| Crystal | Band gap (eV) |
|---|---|
| ZnSiP₂ | 2.1 |
| Ag₂ZnSiS₄ | 3.28 |